Laboratory data

As measured, Cu50Zr50 (amorphous, metallic glass) is found to have a Poisson's ratio of 0.36.
Ag (fcc) was studied experimentally, and its Poisson's ratio equals 0.37.
As measured, Ba2YbAlO5 (ceramic) is found to have a Poisson's ratio of 0.235.
Al (pure, soft) was studied experimentally, and its Poisson's ratio equals 0.34.